Values from experiment

composition	electron mobility (measured) [cm²/(V s)]
ZnO (average over anisotropy, Hall, 300 K)	200
TiS2 (P-3m1, 1T, n-type, same carrier concentration as the textured polycrystal, in the basal plane, Hall, 295 K)	7.7
SiC (P63mc, 4H, in the basal plane, 300 K)	800
ZnO (1e+17 carriers per cm³, n-type, gas-phase grown, approximate carrier density, Hall, 298 K)	205
AlSb (F-43m, zincblende, approximate, doping below 1e15 cm-3, 300 K)	200
Pb0.82Sn0.18Te (film, 2.6e+17 carriers per cm³, n-type, on mica, annealed at 450 C, Hall, 77 K)	20000
ZnSe (film, MOCVD epitaxial film on GaAs(100), grown from methylallylselenide, Hall, 300 K)	200
Bi2Te3 (in the basal plane)	800
GaN (P63mc, film, wurtzite, n-type, 3 um film on a-plane sapphire, AlN buffer, in the basal plane, Hall, 300 K)	367
GaAs (film, 6.7e+15 carriers per cm³, n-type, Ge-doped, MBE, Hall, 300 K)	5300
Ga0.75In0.25As (film, single-crystal epitaxial film, n = 1e15 to 1e16 cm-3, 300 K)	4000
SiC (α, high purity, 300 K)	500
Si (highest experimental value, Hall, 300 K)	1900
GaAs (2e+18 carriers per cm³, heavily doped, usual value at this doping level)	2200
GaN (donor density about 1e16 cm-3)	900
C60 (drift, 298 K)	0.5
Bi2Te3 (2e+19 carriers per cm³, n-type, heavily iodine-doped, in the basal plane, Hall, 77 K)	4600
GaAs (1.6e+16 carriers per cm³, n-type, compensated, neutron-transmutation doped, annealed 830 C, Hall, 298 K)	1251
ZnO (film, 8.4e+18 carriers per cm³, n-type, N-doped (0.2% NH3 flow), annealed in N2 at 800 C, Hall)	11.81
ZnO (film, 4.1e+18 carriers per cm³, n-type, epitaxial on sapphire, deposited at 450 C, in the basal plane, Hall, 300 K)	19.5
SnO2 (film, 1.9e+13 carriers per cm³, pulsed laser deposited at 10 Pa oxygen)	35.3
ZnO (P63mc, film, wurtzite, In-doped, In/Zn about 3% in spray solution, nanocrystalline, annealed in argon, Hall)	13
In2O3 (film, 1.1e+21 carriers per cm³, Sn-doped (ITO), sputtered, annealed in Ar+H2, Hall)	42
Si (1e+17 carriers per cm³, n-type, bulk, Sb-doped, approximate, 300 K)	700